Reported measurements

- Bi2Sr2CaCu2O8 (Bi-2212, prepared at 840 C in air): superconducting temperature (measured) 72.7 K
- Y0.5La0.5Ba2Cu3O7: superconducting temperature (measured) 82 K
- DyBaSrCu3O7 (approximate maximum value): superconducting temperature (measured) 90 K
- Ir5Th (D2d): superconducting temperature (measured) 3.93 K
- YBa2Cu3O6.6: superconducting temperature (measured) 39 K
- Tl0.87Ba1.4La0.6CuO4.61 (polycrystal, after O2 annealing at 350 C): superconducting temperature (measured) 39 K
- Nb3Au (maximum reported value): superconducting temperature (measured) 11.5 K
- Mo48Ru32B20 (amorphous, liquid quenched): superconducting temperature (measured) 6.05 K
- HoNi2B2C (onset of resistive drop, zero resistance below 8.0 K): superconducting temperature (measured) 8.8 K
- Ti0.17Nb0.83: superconducting temperature (measured) 9.27 K
- YBa2Cu3O7 (film, zero resistance, co-evaporated with BaF2 and post-annealed): superconducting temperature (measured) 90 K
- HgBa2Ca2Cu3O8 (powder, Hg-1223, onset, after oxygen anneal): superconducting temperature (measured) 133 K
- Sr4V2O6Fe2As2 (42226 type): superconducting temperature (measured) 37 K
- SrTiO3 (reduced (oxygen-deficient)): superconducting temperature (measured) 0.3 K
- Mo3S4Sn0.6 (PbMo6S8 type): superconducting temperature (measured) 14.2 K
- NbN (whiskers): superconducting temperature (measured) 14.5 K
- La (one of two values listed): superconducting temperature (measured) 6 K
- BaBi0.25Pb0.75O3 (tetragonal perovskite): superconducting temperature (measured) 13 K
- In (I4/mmm, tetragonal, In type): superconducting temperature (measured) 3.4 K
- V: superconducting temperature (measured) 5.13 K
- HgBa2Ca4Cu5O12 (Hg-1245, onset, annealed in oxygen flow, underdoped, unspecified excess oxygen): superconducting temperature (measured) 106 K
- Nb3Sn (film, chemical vapor deposited coating): superconducting temperature (measured) 18 K
- NaFeAs (P4/nmm, CeFeSi type): superconducting temperature (measured) 10 K
- PrRu4Sb12 (Im-3, filled skutterudite): superconducting temperature (measured) 1 K